| compound | density [kg/m³], measured |
|---|---|
| AlN (ceramic, substrate ceramic) | 3260 |